{"formula": "Sn (white, low-temperature limit, normal state, calorimetric)", "source": "experimental", "Debye temperature [K]": 189}
{"formula": "GaAs", "source": "experimental", "Debye temperature [K]": 340}
{"formula": "Ir (bulk value)", "source": "experimental", "Debye temperature [K]": 285}
{"formula": "Ca (average over temperature range, calorimetric)", "source": "experimental", "Debye temperature [K]": 230}
{"formula": "Cu (effective value at T near half the Debye temperature, calorimetric)", "source": "experimental", "Debye temperature [K]": 310}
{"formula": "Mg (non-cubic crystal, approximate average value, calorimetric)", "source": "experimental", "Debye temperature [K]": 320}
{"formula": "Cd (limit at 0 K, calorimetric)", "source": "experimental", "Debye temperature [K]": 219.5}
{"formula": "Ti (from low-temperature heat capacity, calorimetric)", "source": "experimental", "Debye temperature [K]": 420}
{"formula": "Au (polycrystal, from polycrystalline elastic constants, isotropic averaging, elastic)", "source": "experimental", "Debye temperature [K]": 166}
{"formula": "Mg (hcp)", "source": "experimental", "Debye temperature [K]": 400}
{"formula": "Ni (bulk)", "source": "experimental", "Debye temperature [K]": 456}
{"formula": "Ni (from data near half the Debye temperature, calorimetric)", "source": "experimental", "Debye temperature [K]": 440}